Values from experiment

formula & method & bond length [Å] \\
\hline
MnF3 (longest of three Jahn-Teller distorted pairs, for Mn-F) & experiment & 2.09 \\
AlB2 (P6/mmm, AlB2 type, for B-B) & experiment & 1.73 \\
Cu15Si4 (shortest of several distances, for Cu-Si) & experiment & 2.38 \\
PrNiO3 (R-3c, powder, rhombohedral perovskite, above 773 K, for Ni-O) & experiment & 1.94 \\
Co2SiO4 (Fd-3m, spinel, for Si-O) & experiment & 1.646 \\
Bi(OH)CrO4 (monoclinic, mean over 5 or 6 nearest O, for Bi-O) & experiment & 2.38 \\
Ga (for Ga-Ga) & experiment & 2.465 \\
SmOCl (P4/nmm, PbFCl type, single M-Cl bond, for Sm-Cl) & experiment & 3.09 \\